Values from experiment

formula & method & unit cell \\
\hline
Mn5H2(PO4)4(H2O)4 (hureaulite) & experiment & b = 9.12 Å, c = 9.5 Å \\
CoRh2O4 (Fd-3m, spinel, quenched from 1273 K) & experiment & a = 8.5 Å \\
HoMnO3 (polycrystal, hexagonal, 298 K) & experiment & a = 6.13 Å, c = 11.41 Å \\
BePd (cubic) & experiment & a = 2.82 Å \\